Laboratory data

Experiment gives Al2O3 (extrinsic, acceptor-doped, mobility enthalpy, Al interstitials assumed carriers, for Al, along 60 deg to c) an activation energy of ionic conduction of 3.6 eV.
Experiments find that LaAlO3 (Ca-doped, 0.27-0.8% of La sites, oxide ion migration, for O) has an activation energy of ionic conduction of 0.74 eV.
Experiments find that SiO2 (amorphous, film, from drift mobility of impurity ions in thermal oxide, for Li) has an activation energy of ionic conduction of 0.47 eV.
Experiments find that Li5AlO4 (polycrystal, for Li, 393 to 653 K) has an activation energy of ionic conduction of 1.2 eV.
Experiment gives AgPS3 (amorphous, glass, dc conductivity, for Ag) an activation energy of ionic conduction of 0.41 eV.
Experiment gives La10Si5.6Fe0.4O26.8 (P63/m, apatite, for O, 673 to 823 K) an activation energy of ionic conduction of 0.95 eV.
Experiment gives TlBr (polycrystal, from fit of sigma, 568 to 693 K) an activation energy of ionic conduction of 1.1 eV.
Experiments find that Gd0.1Ce0.9O1.95 (Fm-3m, ceramic, fluorite, high-temperature range, for O) has an activation energy of ionic conduction of 0.64 eV.
Experiment gives Ag3SI (α, activation energy of motion, for Ag) an activation energy of ionic conduction of 0.08 eV.
Experiment gives Li0.33La0.56TiO3 (film, perovskite, epitaxial on NdGaO3(110), in-plane, for Li) an activation energy of ionic conduction of 0.35 eV.
Experiments find that AgPS3 (amorphous, glass, for Ag) has an activation energy of ionic conduction of 0.41 eV.
Experiment gives Na2Ca2Si3O9 (polycrystal, effective activation energy, for Na) an activation energy of ionic conduction of 1.4 eV.